Measurements on NbSi2 (298 K) yield a formation enthalpy of -30 kcal/mol. By experiment, one obtains for BiI3 (298 K) a formation enthalpy of -36 kcal/mol. By experiment, one obtains for Nb2O5 a formation enthalpy of -442 kcal/mol. Measurements on H3PO2 (relative to white phosphorus) yield a formation enthalpy of -144.5 kcal/mol. By experiment, one obtains for UN (Fm-3m, rock-salt (B1), 298 K) a formation enthalpy of -68.5 kcal/mol. Measurements on CoCl2 (298 K) yield a formation enthalpy of -75.8 kcal/mol. By experiment, one obtains for AlCl3 (291 K) a formation enthalpy of -166.8 kcal/mol. By experiment, one obtains for Li4SiO4 (298 K) a formation enthalpy of -552.5 kcal/mol. Measurements on Zn3P2 (298 K) yield a formation enthalpy of -38 kcal/mol. Measurements on NH4Cl (solid) yield a formation enthalpy of -75.8 kcal/mol. Measurements on ScCl3(H2O)6 (298 K) yield a formation enthalpy of -671.6 kcal/mol. Measurements on KH yield a formation enthalpy of -14.5 kcal/mol. By experiment, one obtains for N2H5Cl(HCl) (solid, 298 K) a formation enthalpy of -87.8 kcal/mol. By experiment, one obtains for FeMoO4 (298 K) a formation enthalpy of -257.5 kcal/mol. Measurements on Sr(NH2)2 (298 K) yield a formation enthalpy of -83.2 kcal/mol. Measurements on Bi2Se3 (reduced to 298 K from high-temperature data, 298 K) yield a formation enthalpy of -36.8 kcal/mol. By experiment, one obtains for Mn0.37Si0.63 (298 K) a formation enthalpy of -6.7 kcal/mol. Measurements on MoO3 yield a formation enthalpy of -167 kcal/mol. By experiment, one obtains for VO (f.c.c., 298 K) a formation enthalpy of -103.2 kcal/mol. By experiment, one obtains for EuCl3 (298 K) a formation enthalpy of -218.74 kcal/mol. Measurements on ZrO2 (monoclinic, 298 K) yield a formation enthalpy of -263.1 kcal/mol. By experiment, one obtains for P (red, relative to another phosphorus allotrope as zero, 298 K) a formation enthalpy of -4.2 kcal/mol. By experiment, one obtains for AgCN a formation enthalpy of 34 kcal/mol. Measurements on KClO4 (298 K) yield a formation enthalpy of -102.8 kcal/mol. By experiment, one obtains for Ca3Fe2Si3O12 (andradite) a formation enthalpy of -1376.8 kcal/mol. By experiment, one obtains for Na2B4O7(H2O)5 (hexagonal) a formation enthalpy of -1143.5 kcal/mol. Measurements on Th3N4 (298 K) yield a formation enthalpy of -309 kcal/mol. By experiment, one obtains for CoO (amorphous, 298 K) a formation enthalpy of -50.5 kcal/mol. By experiment, one obtains for TiC (298 K) a formation enthalpy of -44.1 kcal/mol. By experiment, one obtains for TlI (II, 298 K) a formation enthalpy of -29.7 kcal/mol. Measurements on LiBr(H2O)2 (298 K) yield a formation enthalpy of -230.1 kcal/mol. Measurements on ThOI2 (298 K) yield a formation enthalpy of -228.2 kcal/mol.